Laboratory data

formula, source, refractive index
"AlPO4(H2O)2 (at 589 nm, variscite, mean value, gem aggregate)", measured, 1.58
"FeSO4(H2O)7 (at 589 nm, melanterite)", measured, 1.5
"CaCu(AsO4)(OH) (P212121, at 589 nm, conichalcite, greatest principal value)", measured, 1.846
"KB5O8(H2O)4 (at 400 nm, along a, 298 K)", measured, 1.5005
"K2Ca2(SO4)3 (at 589 nm, calcium langbeinite, orthorhombic, least principal value)", measured, 1.522
TlRh(SO4)2(H2O)12 (at 589 nm), measured, 1.548
"GaSe (at 1060 nm, in the basal plane, 293 K)", measured, 2.91
"Sb2Se3 (amorphous, at 800 nm)", measured, 3.66
KPr(MoO4)2 (at 589 nm), measured, 1.9
"SiO2 (at 632.8 nm, α-quartz, in the basal plane)", measured, 1.54
"ThO2 (film, at 550 nm)", measured, 1.8
"ZnTe (F-43m, sphalerite, average between LO phonon and gap (n infinity), 298 K)", measured, 2.71